Experimental results

When Fe0.851Ni0.149 (polycrystal, for Fe, 1258 to 1578 K) is measured, the activation energy of diffusion is 286.3 kJ/mol.
Researchers measured TiO2 (for O) and found that its activation energy of diffusion is 252.04 kJ/mol.
When Rb (polycrystal, for Rb, 250 to 313 K) is measured, the activation energy of diffusion is 39.4 kJ/mol.
When InAs (for Te, 900 to 1200 K) is measured, the activation energy of diffusion is 124 kJ/mol.
When Sc (polycrystal, α, for Fe, 1241 to 1528 K) is measured, the activation energy of diffusion is 54 kJ/mol.
When Ni (for O, 1123 to 1673 K) is measured, the activation energy of diffusion is 164 kJ/mol.
Researchers measured Ag (for Sb, 1053 to 1223 K) and found that its activation energy of diffusion is 163.58 kJ/mol.
Researchers measured Ti (chemical diffusion, limit of 100% Ti, for Nb, 1273 to 1863 K) and found that its activation energy of diffusion is 167.6 kJ/mol.
Researchers measured Zr (Im-3m, polycrystal, β, for Mn, 1225 to 1420 K) and found that its activation energy of diffusion is 138.2 kJ/mol.
Researchers measured Nd (polycrystal, α, for Fe) and found that its activation energy of diffusion is 51.1 kJ/mol.
When Ca (polycrystal, for Ni, 823 to 1073 K) is measured, the activation energy of diffusion is 121 kJ/mol.
When Ti (for C, 1373 to 1673 K) is measured, the activation energy of diffusion is 83.7 kJ/mol.
When Co0.524Ga0.476 (polycrystal, for Co, 1256 to 1386 K) is measured, the activation energy of diffusion is 310.7 kJ/mol.
Researchers measured Ag0.9982Sn0.0018 (polycrystal, for Ag, 973 to 1123 K) and found that its activation energy of diffusion is 174.6 kJ/mol.
When Zr (β, bcc, high-temperature term of two-exponential fit, for Zr) is measured, the activation energy of diffusion is 273 kJ/mol.
When Pb (for Au, 334 to 563 K) is measured, the activation energy of diffusion is 38.6 kJ/mol.